- MnCu2Bi: Curie temperature (measured) 200 K
- La0.67Ba0.22Sr0.11Mn0.9Fe0.1O3: Curie temperature (measured) 190 K
- Fe74Ni6B20 (amorphous): Curie temperature (measured) 713 K
- CrO2: Curie temperature (measured) 386 K
- Fe: Curie temperature (measured) 1030 K
- La0.7Ca0.3MnO3 (ceramic, orthorhombic perovskite, in 500 Oe, air-sintered and quenched): Curie temperature (measured) 218 K
- Ho3Fe5O12 (garnet): Curie temperature (measured) 553 K
- GdFe10V2 (I4/mmm, ThMn12 type): Curie temperature (measured) 610 K